For trisilicon tetranitride (Si3N4), $E_g$ = 5.05 eV.

Zinc orthosilicate (Zn2SiO4) has an energy gap of approximately 5.4 eV.